Experimental results

According to lab measurements, Ni(NH3)6(SO3F)2 (Fm-3m, K2PtCl6 type) has a unit cell of a = 11.47 Å. In the laboratory, K2LiAlF6 (R-3m, powder, low-temperature trigonal) shows a unit cell of a = 5.574 Å, c = 13.648 Å. According to lab measurements, Ba8.02Ga10.1Al5.67Sn30.2 (I-43m, 4.6e+19 carriers per cm³, type-VIII clathrate, n-type, 300 K) has a unit cell of a = 11.619 Å. In the laboratory, (NH4)3Rh(NO2)6 (J2_1 or related structure) shows a unit cell of a = 10.91 Å. In the laboratory, I (orthorhombic) shows a unit cell of a = 7.18 Å. In the laboratory, Ba8Ag6Ge40 (clathrate type I, 298 K) shows a unit cell of a = 10.847 Å. According to lab measurements, ZrO2 (P42/nmc, tetragonal, pseudo-cubic fluorite-type cell) has a unit cell of a = 5.094 Å, c = 5.177 Å. According to lab measurements, ZrCo6Ge6 (P6/mmm) has a unit cell of a = 5.061 Å, c = 7.808 Å. In the laboratory, NaTiS2 (R-3m, powder, α-NaFeO2 type) shows a unit cell of c = 20.58 Å. According to lab measurements, Se (hexagonal, A8, 299 K) has a unit cell of a = 4.366 Å, c = 4.954 Å. According to lab measurements, Sr14Si61Al13O7N99 (s ≈ 7, Eu2+-doped) has a unit cell of a = 67.789 Å, b = 9.042 Å, c = 7.469 Å. In the laboratory, SbCl3 (β) shows a unit cell of a = 8.111 Å, b = 9.419 Å, c = 6.313 Å. According to lab measurements, NaCrO2 (R-3m, CsCl2I type) has a unit cell of a = 2.96 Å, c = 15.9 Å. According to lab measurements, Cs3Rh(NO2)6 (J2_1 or related) has a unit cell of a = 11.32 Å. In the laboratory, PrB6 (Pm-3m, CaB6 type) shows a unit cell of a = 4.133 Å. In the laboratory, C2F (graphite fluoride (C2F)n, buckled sp3 carbon sheets) shows a unit cell of a = 2.57 Å. In the laboratory, FeSb shows a unit cell of a = 4.06 Å, c = 5.13 Å. In the laboratory, Na2ZnGeO4 shows a unit cell of a = 8.91 Å, b = 5.6 Å, c = 5.33 Å. In the laboratory, Cr1.12Ni2.88 (Fm-3m, cubic) shows a unit cell of a = 3.54 Å. According to lab measurements, MgSO4(H2O)7 (epsomite) has a unit cell of a = 11.799 Å, b = 12.05 Å, c = 6.822 Å. According to lab measurements, BaLi2Al2Si2N6 (P4/ncc, tetragonal) has a unit cell of a = 7.828 Å, c = 9.956 Å. According to lab measurements, Tl0.48K0.52Fe1.50Se2 (I4/mmm, powder, ThCr2Si2 type) has a unit cell of a = 3.9 Å, c = 13.99 Å. In the laboratory, SbPO4 (monoclinic, SbPO4 type) shows a unit cell of a = 5.087 Å, b = 6.755 Å, c = 4.725 Å. According to lab measurements, Li (Fm-3m, ccp, 78 K) has a unit cell of a = 4.388 Å. In the laboratory, K0.88Na0.11Ba0.01Al1.01Si2.99O8 (intermediate microcline, unstrained alkali feldspar, triclinic cell) shows a unit cell of a = 8.552 Å, b = 12.975 Å, c = 7.205 Å. According to lab measurements, AuSn (P63/mmc, NiAs type, composition may deviate from nominal) has a unit cell of a = 4.31 Å, c = 5.5 Å. In the laboratory, PuHg4 (pseudo-bcc, pseudo-cell) shows a unit cell of a = 3.61 Å. In the laboratory, Ni3Ti (η, hexagonal) shows a unit cell of a = 5.093 Å, c = 8.276 Å. In the laboratory, LaTiO3 (orthorhombic perovskite) shows a unit cell of b = 5.613 Å, c = 7.942 Å. According to lab measurements, SrSO4 (orthorhombic) has a unit cell of a = 8.377 Å, b = 5.371 Å, c = 6.854 Å. In the laboratory, Ni3S4 (Fd-3m, spinel) shows a unit cell of a = 9.5 Å. According to lab measurements, CsO2 (I4/mmm, C11, CaC2 type, face-centred tetragonal cell) has a unit cell of a = 6.25 Å.